{"formula": "TiN (ceramic)", "source": "lab-measured", "microindentation hardness [GPa]": 20}
{"formula": "W2B5", "source": "lab-measured", "microindentation hardness [GPa]": 27}
{"formula": "Cr2O3 (ceramic)", "source": "lab-measured", "microindentation hardness [GPa]": 29}
{"formula": "VB2 (load 1 N, 298 K)", "source": "lab-measured", "microindentation hardness [GPa]": 21}
{"formula": "ZrB2 (load 0.3 N, 298 K)", "source": "lab-measured", "microindentation hardness [GPa]": 22}
{"formula": "NbC (ceramic, 0.1 kg load, 95% dense)", "source": "lab-measured", "microindentation hardness [GPa]": 22}
{"formula": "Ti3SiC2 (ceramic, 98.24% dense)", "source": "lab-measured", "microindentation hardness [GPa]": 5.5}
{"formula": "Cu2CdSnSe4 (I-42m, stannite, 300 K)", "source": "lab-measured", "microindentation hardness [GPa]": 1.7}